Cu2Cl(OH)3 (botallackite) by measurement -> unit cell a = 5.72 Å, b = 6.13 Å, c = 5.64 Å
Ca2Ga2GeOS6 (tetragonal) by measurement -> unit cell a = 9.22 Å, c = 6 Å
CaSc0.5Re0.5O3 (orthorhombic perovskite) by measurement -> unit cell a = 5.49 Å, b = 7.86 Å, c = 5.63 Å
Zr3AlC2 (P63/mmc) by measurement -> unit cell a = 3.33 Å, c = 19.95 Å
NpRe2 (P63/mmc, MgZn2 type) by measurement -> unit cell a = 5.38 Å, c = 8.77 Å
Ti3Re (Im-3m, bcc, disordered solid solution) by measurement -> unit cell a = 3.2 Å
RbAg(PO3)2 by measurement -> unit cell a = 7.51 Å, b = 13.36 Å, c = 6.18 Å
PdTl2Se2 (orthorhombic) by measurement -> unit cell a = 11.36 Å, b = 6.06 Å, c = 3.69 Å
Au0.75Cd0.20Zn0.05 (powder, α1, faulted L1_2-type) by measurement -> unit cell a = 4.09 Å, c = 4.12 Å
LuGaMgO4 (R-3m, (1,1)-type) by measurement -> unit cell c = 25.23 Å
Mn3Ge (P63/mmc, D0_19, composition Mn3.4Ge) by measurement -> unit cell a = 5.35 Å
CeN (pure and stoichiometric) by measurement -> unit cell a = 5.02 Å
Ba10(ReO5)6I2 (P63cm, apatite) by measurement -> unit cell a = 10.93 Å, c = 7.78 Å
Fe3O4 (Fd-3m, powder, spinel, fine-grained, crystallites about 60 nm) by measurement -> unit cell a = 8.4 Å
Hf2Hg (I4/mmm, MoSi2 type) by measurement -> unit cell a = 3.35 Å, c = 11.5 Å
Be (P63/mmc, hcp, along a) by measurement -> unit cell a = 2.28 Å